Laboratory data

In the laboratory, Ba2LaRuO6 (double perovskite) shows a Néel temperature of 29.5 K.
According to lab measurements, Cr (approximate, from susceptibility anomaly) has a Néel temperature of 312 K.
In the laboratory, MnO2 (P42/mnm, β, rutile type, helical magnetic order) shows a Néel temperature of 92 K.
In the laboratory, TbCrO3 (N1, highest of several magnetic transitions) shows a Néel temperature of 158 K.
According to lab measurements, Yb2O2Se has a Néel temperature of 2.65 K.
According to lab measurements, GeCo2O4 (spinel) has a Néel temperature of 20.6 K.
In the laboratory, CeSb (first-order transition from paramagnetic to antiferroparamagnetic phase) shows a Néel temperature of 16 K.
According to lab measurements, FeTiO3 (R-3, ilmenite) has a Néel temperature of 60 K.
According to lab measurements, HoRh (Pm-3m) has a Néel temperature of 3.2 K.
According to lab measurements, V0.2Cr0.8B2 has a Néel temperature of 14 K.
In the laboratory, RbFeBr3 (three-dimensional ordering, approximate) shows a Néel temperature of 5.5 K.
In the laboratory, CoCO3 shows a Néel temperature of 17.6 K.
In the laboratory, GdFeO3 (orthorhombic perovskite, ordering of Gd ions only) shows a Néel temperature of 2.5 K.
According to lab measurements, PbMn0.5Nb0.5O3 (perovskite) has a Néel temperature of 11 K.
According to lab measurements, Gd10Cl17C4 has a Néel temperature of 25 K.
In the laboratory, Fe0.91Co0.09S (P63/mmc, polycrystal, NiAs type) shows a Néel temperature of 620 K.
According to lab measurements, HoMnO3 (hexagonal, Mn sublattice, approximate) has a Néel temperature of 76 K.
In the laboratory, GdAg shows a Néel temperature of 138 K.
According to lab measurements, NiF2 (P42/mnm, rutile) has a Néel temperature of 73 K.
In the laboratory, CuCl2(H2O)2 (orthorhombic) shows a Néel temperature of 4.36 K.
In the laboratory, PrCrO3 (Pnma, Cr sublattice) shows a Néel temperature of 239 K.
In the laboratory, RbMnF3 shows a Néel temperature of 82.96 K.
In the laboratory, Fe2O3 (R-3c, hematite, weakly ferromagnetic (canted) above Morin transition) shows a Néel temperature of 955 K.
According to lab measurements, KFeF3 (Pm-3m) has a Néel temperature of 112 K.
In the laboratory, CeRh2Si2 (I4/mmm, ThCr2Si2 type) shows a Néel temperature of 35 K.
According to lab measurements, ErMnO3 (perovskite, onset of spin density wave order) has a Néel temperature of 42 K.
In the laboratory, Ba2TmRuO6 (double perovskite) shows a Néel temperature of 42 K.
According to lab measurements, Ce (β) has a Néel temperature of 12.5 K.
According to lab measurements, Pr6Fe13Si (I4/mcm) has a Néel temperature of 385 K.
In the laboratory, GdMo6Se8 (Chevrel) shows a Néel temperature of 0.75 K.
In the laboratory, Ca3Fe2(SiO4)3 (Ia-3d, andradite) shows a Néel temperature of 11.5 K.
In the laboratory, TbFe2Si2 (I4/mmm, ThCr2Si2 type, Tb sublattice ordering) shows a Néel temperature of 5.5 K.